Reported measurements

When Nb (3s, for Nb) is measured, the core-level binding energy is 466 eV. Researchers measured NbBr5 (3d5/2, for Nb) and found that its core-level binding energy is 207.3 eV.